Laboratory data

Au (297.2 K) | lab-measured | thermal conductivity 298 W/(m K)
Sb2Te3 | lab-measured | thermal conductivity 1.9 W/(m K)
Cd (300 K) | lab-measured | thermal conductivity 96 W/(m K)
BeO (ceramic, 99.25% BeO, about 95% dense, 473 K) | lab-measured | thermal conductivity 197 W/(m K)
Au (commercial purity, 298 K) | lab-measured | thermal conductivity 315 W/(m K)
CaSO4 (anhydrite, 298 K) | lab-measured | thermal conductivity 4.8 W/(m K)
Al6Si2O13 (mullite, 0% porosity, 373 K) | lab-measured | thermal conductivity 6.1 W/(m K)
Ta (200 K) | lab-measured | thermal conductivity 56 W/(m K)
ZrC (1273 K) | lab-measured | thermal conductivity 22 W/(m K)
WSi2 (298 K) | lab-measured | thermal conductivity 31 W/(m K)
Al (high purity, 293 K) | lab-measured | thermal conductivity 237 W/(m K)
Al2O3 (R-3c, sapphire, along c, 298 K) | lab-measured | thermal conductivity 32 W/(m K)